Experimental results

formula, source, density [g/cm³]
"AlSb (F-43m, zincblende)", experimental, 4.279
"Ti (commercially pure, relative density)", experimental, 4.5
Sb (299 K), experimental, 6.697
"CuFeS2 (chalcopyrite, average for natural mineral samples)", experimental, 4.2
"Al6Si2O13 (mullite, approximate value, nominal 3:2 composition)", experimental, 3.16
"SiO2 (polycrystal, agate, natural agate, over 99.91% SiO2)", experimental, 2.65
"PbAl3(AsO4)(SO4)(OH)6 (hidalgoite, rhombohedral)", experimental, 4.27
"C (graphite, specific gravity 60/60 F, 289 K)", experimental, 2.26
LaCl3 (Ce-doped), experimental, 3.9
"NaMgAl5(PO4)4(OH)6(H2O)2 (matioliite, calculated from X-ray cell)", experimental, 2.948
"Cu2Al2(AsO4)2(OH)4(H2O) (luetheite, X-ray density)", experimental, 4.4
Co2SnO4, experimental, 6.3
"SiO2 (amorphous, fused silica)", experimental, 2.17
"SrSO4 (Pnma, celestite, specific gravity)", experimental, 3.97
Fe0.879Si0.121, experimental, 7.45
"Cu2FeSnS4 (stannite, specific gravity of mineral)", experimental, 4.4